InP (approximate optical threshold, optical absorption, 298 K) | experimental | optical gap 1.2 eV
ZnO (film, 4.5e+20 carriers per cm³, doped with 2.14 at% Al, Burstein-Moss shifted) | experimental | optical gap 3.9 eV